{"formula": "FeS2", "source": "experimental", "formation enthalpy [kJ/mol]": -178.2}
{"formula": "SnO2 (P42/mnm, cassiterite, 298 K)", "source": "experimental", "formation enthalpy [kJ/mol]": -580.7}
{"formula": "MnBr2(H2O)4", "source": "experimental", "formation enthalpy [kJ/mol]": -1575}
{"formula": "SnO2 (298 K)", "source": "experimental", "formation enthalpy [kJ/mol]": -579}
{"formula": "TaN (298 K)", "source": "experimental", "formation enthalpy [kJ/mol]": -242.62}
{"formula": "BaSeO3 (298 K)", "source": "experimental", "formation enthalpy [kJ/mol]": -1040.6}
{"formula": "InI3 (298 K)", "source": "experimental", "formation enthalpy [kJ/mol]": -236}
{"formula": "EuS", "source": "experimental", "formation enthalpy [kJ/mol]": -443.5}
{"formula": "NaAlSi2O6(H2O) (analcite, 298.15 K)", "source": "experimental", "formation enthalpy [kJ/mol]": -3306.2}
{"formula": "H2SeO4(H2O) (Pbca, orthorhombic, 298.15 K)", "source": "experimental", "formation enthalpy [kJ/mol]": -841}
{"formula": "TiSb", "source": "experimental", "formation enthalpy [kJ/mol]": -140.6}
{"formula": "Ti2O3 (tistarite, 298 K)", "source": "experimental", "formation enthalpy [kJ/mol]": -1521}
{"formula": "WSi2 (298 K)", "source": "experimental", "formation enthalpy [kJ/mol]": -93.5}
{"formula": "CaF2 (298 K)", "source": "experimental", "formation enthalpy [kJ/mol]": -1220}
{"formula": "Ag2Se (α, mean of third-law evaluations of high-temperature measurements, 298.15 K)", "source": "experimental", "formation enthalpy [kJ/mol]": -40.3}
{"formula": "Cu2S (chalcocite, 298.15 K)", "source": "experimental", "formation enthalpy [kJ/mol]": -79.5}
{"formula": "SrMoO3", "source": "experimental", "formation enthalpy [kJ/mol]": -1280}
{"formula": "MgO (coarse-crystalline, 298 K)", "source": "experimental", "formation enthalpy [kJ/mol]": -601.7}
{"formula": "V3B2 (298 K)", "source": "experimental", "formation enthalpy [kJ/mol]": -303.76}
{"formula": "RbHS (298 K)", "source": "experimental", "formation enthalpy [kJ/mol]": -268.2}
{"formula": "Fe0.95O (wüstite, composition approximate, 298 K)", "source": "experimental", "formation enthalpy [kJ/mol]": -266.9}
{"formula": "NiSO4(H2O)6 (298 K)", "source": "experimental", "formation enthalpy [kJ/mol]": -2688}
{"formula": "NH4HS", "source": "experimental", "formation enthalpy [kJ/mol]": -159}
{"formula": "PtBr4", "source": "experimental", "formation enthalpy [kJ/mol]": -167}
{"formula": "PbCrO4 (298 K)", "source": "experimental", "formation enthalpy [kJ/mol]": -899.6}
{"formula": "MgSO3(H2O)3 (298 K)", "source": "experimental", "formation enthalpy [kJ/mol]": -1930.8}
{"formula": "Ba3Al2O6 (298 K)", "source": "experimental", "formation enthalpy [kJ/mol]": -3508.3}
{"formula": "Sb2O5", "source": "experimental", "formation enthalpy [kJ/mol]": -1007.5}
{"formula": "CsOH (alpha, 298.15 K)", "source": "experimental", "formation enthalpy [kJ/mol]": -416.73}
{"formula": "Tl2O3 (298 K)", "source": "experimental", "formation enthalpy [kJ/mol]": -390.37}
{"formula": "CuO (288 K)", "source": "experimental", "formation enthalpy [kJ/mol]": -146.2}
{"formula": "KH (cubic)", "source": "experimental", "formation enthalpy [kJ/mol]": -58}